| Compound | Band-gap energy (eV) |
|---|---|
| Cs2SnI3Br3 | 1.43 |
| Cs2PdBr6 | 1.6 |